Measured properties

Researchers measured Pt ((111) face, β2 state, for H2, 150 K) and found that its heat of adsorption is 9.5 kcal/mol. Researchers measured Pt ((111) face, desorption energy, for CO) and found that its heat of adsorption is 28 kcal/mol. When C (powder, uncoated graphitized carbon, low coverage, for diethyl ether, 373 to 423 K) is measured, the heat of adsorption is 8.8 kcal/mol. When Ni ((100) face, initial, low coverage, for H2) is measured, the heat of adsorption is 23 kcal/mol. Researchers measured Co (integral heat, almost independent of coverage, for CO) and found that its heat of adsorption is 40 kcal/mol. When Ni (chemisorption, for O2) is measured, the heat of adsorption is 115 kcal/mol. When Rh ((111) face, desorption energy, for CO) is measured, the heat of adsorption is 31 kcal/mol. Researchers measured Fe ((110) face, metal-N bond energy, per N atom relative to free N atoms, for N) and found that its heat of adsorption is 141 kcal/mol. Researchers measured Co (film, initial value, falls with coverage, for O2, 298 K) and found that its heat of adsorption is 98 kcal/mol. When Pd ((110) face, bond energy relative to gaseous O atom, for O) is measured, the heat of adsorption is 83.9 kcal/mol. When CoCl2 (zero surface coverage, for 1-chloropentane, 323 to 353 K) is measured, the heat of adsorption is 11.3 kcal/mol. Researchers measured Fe ((111) face, desorption energy, CO partly decomposes, for CO) and found that its heat of adsorption is 24 kcal/mol. Researchers measured W (low coverage, polycrystalline wire, for H2) and found that its heat of adsorption is 29 kcal/mol. Researchers measured Cu (powder, initial heat, metal powder, for H2) and found that its heat of adsorption is 10 kcal/mol. Researchers measured Pt (Fm-3m, (111) face, fcc, for NO) and found that its heat of adsorption is 27 kcal/mol. Researchers measured C (powder, graphite, graphitized carbon black, isosteric heat, for trans-hex-2-ene) and found that its heat of adsorption is 10 kcal/mol. When Pt ((111) face, fcc, initial heat, low coverage, for CO) is measured, the heat of adsorption is 32 kcal/mol. When Rh ((111) face, low coverage, per adsorbed atom, for N) is measured, the heat of adsorption is 128 kcal/mol. When Pd (film, initial heat, low coverage, evaporated film, for O2) is measured, the heat of adsorption is 68 kcal/mol. Researchers measured Pd ((210) face, initial, low coverage, for CO) and found that its heat of adsorption is 35.5 kcal/mol. Researchers measured W ((100) face, for H2) and found that its heat of adsorption is 32 kcal/mol. When W ((310) face, for N2) is measured, the heat of adsorption is 75 kcal/mol. When C (graphite, graphitized carbon black, initial differential heat, approximate, for n-amyl alcohol) is measured, the heat of adsorption is 10.7 kcal/mol. Researchers measured C (powder, graphite, graphitized carbon black Sterling MTG, isosteric, zero coverage, for C6H6) and found that its heat of adsorption is 9.87 kcal/mol.